Table 3. Gap of some solids
Material	Eg (eV)
LiGaSiS4	4.11
SrY2S4	3.1